According to lab measurements, GaAs (F-43m, zincblende, intrinsic or unintentionally doped, 300 K) has an electron mobility of 8000 cm²/(V s).